## Si (on up-stroke)
Experimental results
transition pressure: 125 kbar

## NaCl (Fm-3m, NaCl-type, to CsCl-type structure, 298 K)
Experimental results
transition pressure: 300 kbar

## ZnO (P63mc, zincite (wurtzite), to rocksalt, 1273 K)
Experimental results
transition pressure: 90 kbar

## Sm4Bi3 (I-43d, anti-Th3P4, approximate, isostructural first-order valence transition)
Experimental results
transition pressure: 30 kbar

## SmS (Fm-3m, NaCl type (black, semiconducting), to collapsed isostructural gold-coloured phase, 298 K)
Experimental results
transition pressure: 6.5 kbar

## Mg2GeO4 (Pnma, olivine, to spinel structure, 1213 K)
Experimental results
transition pressure: 5.7 kbar

## TeO2 (ferroelastic or co-elastic transition)
Experimental results
transition pressure: 9 kbar

## Pb (increasing pressure, 298 K)
Experimental results
transition pressure: 142 kbar

## RbI (Fm-3m, NaCl type, to CsCl structure)
Experimental results
transition pressure: 3.4 kbar

## Bi (I, to phase II; pressure-scale fixed point)
Experimental results
transition pressure: 25.5 kbar

## Pb (I, to Pb II, on up-stroke)
Experimental results
transition pressure: 130 kbar

## Te (194.65 K)
Experimental results
transition pressure: 40.3 kbar

## H2O (P42/nmc, ice VI, to ice VII, 354.75 K)
Experimental results
transition pressure: 22 kbar

## KI (298 K)
Experimental results
transition pressure: 17.8 kbar

## InSb (F-43m, (112) face, zincblende, to metallic high-pressure form, on loading under non-hydrostatic uniaxial stress normal to the face (vertical stress component))
Experimental results
transition pressure: 19.5 kbar

## SmS (Fm-3m, NaCl structure, divalent Sm, first order, to collapsed metallic phase with higher Sm valence)
Experimental results
transition pressure: 6.5 kbar

## KCl (Fm-3m, NaCl type, to CsCl type, 293 K)
Experimental results
transition pressure: 20 kbar

## CaCO3 (calcite, to aragonite, 298 K)
Experimental results
transition pressure: 3.9 kbar

## NH4Cl (disordered, to ordered phase, 298 K)
Experimental results
transition pressure: 10 kbar

## Ce (polycrystal, γ, to α phase, 298 K)
Experimental results
transition pressure: 7.5 kbar

## ZnS (to NaCl (B1) structure)
Experimental results
transition pressure: 150 kbar

## Cs (approximate, first phase change on compression)
Experimental results
transition pressure: 23 kbar

## K2CrO4 (δ, to ε, 273 K)
Experimental results
transition pressure: 94.8 kbar

## KBr (volume ratio drops 0.912 to 0.807, 298 K)
Experimental results
transition pressure: 18 kbar

## PbS (Fm-3m, rock salt, to orthorhombic D2h16 structure)
Experimental results
transition pressure: 18 kbar

## Sm4Bi3 (I-43d, anti-Th3P4 type, to isostructural anti-Th3P4 phase, Sm valence change, increasing pressure, approximate, 298 K)
Experimental results
transition pressure: 26 kbar

## (V0.9625Cr0.0375)2O3 (R-3c, corundum, isostructural, paramagnetic insulator to metal, 298 K)
Experimental results
transition pressure: 12 kbar

## Si (shock stress, second transition, from intermediate state, along [110])
Experimental results
transition pressure: 128 kbar

## Si (beta-Sn, to simple hexagonal structure)
Experimental results
transition pressure: 160 kbar

## CdTe (F-43m, zincblende, to NaCl structure)
Experimental results
transition pressure: 33 kbar

## La (P63/mmc, dhcp, to fcc, 298 K)
Experimental results
transition pressure: 23 kbar

## CaCO3 (R-3c, calcite, to aragonite, equilibrium pressure, approximate, 298 K)
Experimental results
transition pressure: 4 kbar